Reported measurements

CoSb (P63/mmc, B8_1) by measurement -> unit cell a = 3.876 Å, c = 5.18 Å
Li7UO6 (hexagonal axes) by measurement -> unit cell a = 5.52 Å, c = 15.8 Å
MnSiO3 (I41/a, tetragonal garnet) by measurement -> unit cell a = 11.774 Å, c = 11.636 Å
Zr0.78Ca0.22O1.78 (Fm-3m, fluorite, 22 mol% CaO, quenched from 1400 C) by measurement -> unit cell a = 5.144 Å
Cu2Se (berzelianite (cubic)) by measurement -> unit cell a = 5.85 Å
LuFeZn4O7 (P63/mmc, (1,4)-type) by measurement -> unit cell a = 3.327 Å, c = 32.53 Å
PbNiO3 (orthorhombic perovskite) by measurement -> unit cell a = 5.358 Å, b = 5.463 Å, c = 7.705 Å
Hf (Im-3m, β, bcc, above 1743 C) by measurement -> unit cell a = 3.61 Å
Ti2AlN (H phase, 298 K) by measurement -> unit cell a = 2.989 Å, c = 13.614 Å
Zr2Ir (I4/mcm, C16) by measurement -> unit cell a = 6.51 Å, c = 5.62 Å
Mg2(B6O7(OH)6)2(H2O)9 (admontite) by measurement -> unit cell a = 12.68 Å, b = 10.07 Å, c = 11.32 Å
KAlSi3O8 (sanidine, monoclinic) by measurement -> unit cell a = 8.56 Å, b = 13.03 Å, c = 7.17 Å